Laboratory data

YCu3Cr4O12 (quadruple perovskite, coincides with Cu-Cr charge transfer) was studied experimentally, and its Néel temperature equals 250 K.
As measured, CaFe2O4 is found to have a Néel temperature of 200 K.
CrSBr was studied experimentally, and its Néel temperature equals 132 K.
As measured, HoFeO3 (orthorhombic distorted perovskite, canted antiferromagnet, printed as Curie temperature) is found to have a Néel temperature of 643 K.
TbZn2 (Imma, KHg2 type) was studied experimentally, and its Néel temperature equals 55 K.
As measured, TbOCl is found to have a Néel temperature of 4 K.
As measured, PrMnO3 (orthorhombic perovskite) is found to have a Néel temperature of 91 K.
MnF2 was studied experimentally, and its Néel temperature equals 66.2 K.